Reported measurements

composition & method & Grüneisen parameter \\
\hline
V & experiment & 1.3 \\